Measured properties

- SiC (P63mc, 4H, n-type, typical height, with Ti): Schottky barrier for electrons (measured) 0.95 eV